Measured properties

formula & method & diffusion prefactor D0 [cm²/s] \\
\hline
Pu (ε, interdiffusion, 0.48-2.6 at.% Ga, for Ga, 833 to 913 K) & experiment & 0.00053 \\
KBr (dilute limit, for Tl, 793 to 973 K) & experiment & 4.1e-05 \\
Ni (polycrystal, for Ni, 1173 to 1473 K) & experiment & 2.22 \\
Nb (high-energy term of two-exponential fit, for Nb, 1353 to 2693 K) & experiment & 3.7 \\
Fe (dilute, paramagnetic range below 911 C, for P, 1033 to 1184 K) & experiment & 0.692 \\
Ti (polycrystal, β, for C, 1373 to 1873 K) & experiment & 0.00302 \\
W (for P, 2153 to 2453 K) & experiment & 26.8 \\
Ni3Sn2 (P63/mmc, polycrystal, B8_2, for Ni, 1173 to 1375 K) & experiment & 678 \\
Zr (β, chemical diffusion, for H, 1143 to 1373 K) & experiment & 0.00737 \\
Fe0.9967Mo0.0033 (14C tracer, for C, 773 to 1073 K) & experiment & 2 \\
NaCl (for Ca, 892 to 1010 K) & experiment & 0.00094 \\
Mo0.08Ni0.92 (polycrystal, for Mo, 1272 to 1673 K) & experiment & 1.31 \\
Ni0.93W0.07 (chemical interdiffusion, for W, 1273 to 1589 K) & experiment & 1.98 \\
ZrO1.994 (below 1200 C, for O) & experiment & 0.055 \\
CoO (self-diffusion, oxygen pressure 0.21 atm, for Co) & experiment & 0.0052 \\
Nb (bcc, dilute limit, for T) & experiment & 0.00046 \\
NaCl (Fm-3m, NaCl type, for Cl, 793 to 1013 K) & experiment & 56 \\
Ge (for Ge, 1053 to 1203 K) & experiment & 87 \\
InAs (for Cu) & experiment & 0.022 \\
W (volume diffusion, for Th, 2400 K) & experiment & 1 \\
Mo0.08U0.92 (γ, chemical interdiffusion, for Mo) & experiment & 16 \\
Nb (Im-3m, bcc, for H) & experiment & 0.003 \\
Ti (β, low-temperature term of two-exponential fit, for V, 1200 to 1820 K) & experiment & 0.001 \\
CoO (polycrystal, oxygen pressure 1 atm, for Co, 1283 to 1613 K) & experiment & 0.0022 \\